Measured properties

formula	ordered moment (experimental) [μB]
FeAs (Pnma, MnP type, double-helical spin order, for Fe)	0.5
Sr0.9Ce0.1MnO3 (tetragonal perovskite, C-type antiferromagnetic, spins along c, for Mn, 200 K)	2.17
Y6(Fe0.2Mn0.8)23 (powder, f1 site, sign gives direction, for Mn, 77 K)	0.69
Tb0.803Pr0.197 (R-3m, Sm-type, amplitude of sinusoidal modulation, average over Tb and Pr atoms, for Tb/Pr, in the basal plane, 4.2 K)	6.34
Lu2Fe14B (Fe1 site, for Fe, 77 K)	1.7
NpMn2Si2 (I4/mmm, ThCr2Si2 type, for Np)	1.1
Fe0.66Ni0.34 (disordered invar alloy, for Ni, 77 K)	0.82
USb0.8Te0.2 (for U)	2.64
CuO (for Cu)	0.65
Ce(Cu0.9Ni0.1)2Ge2 (I4/mmm, powder, ThCr2Si2 type, incommensurate modulated order, for Ce)	0.5
CoO (tetragonal, for Co)	3.8
NiS2 (for Ni)	1.17
Tb0.66Y0.34Sb (for Tb, 0 K)	7.43
Pd2MnIn (Fm-3m, cubic, for Mn, 4.2 K)	4.3
Co2MnGe (spin moment, for Co)	0.75
YFe11TiN0.5 (I4/mmm, ThMn12 type, 8i site, for Fe)	2.28
ErCrO3 (Pnma, for Er, 4.2 K)	5.2
TbAs (rock salt, for Tb)	7.7
SrTbO3 (Pnma, perovskite, G-type order, for Tb)	6.6
CoPd3 (for Pd)	0.48
Fe4N (face-centre site, for Fe)	2
YBa2Cu3O6.15 (for Cu)	0.5
NiO (for Ni)	2
Cr2As (P4/nmm, Cr II site, for Cr, 77 K)	1.2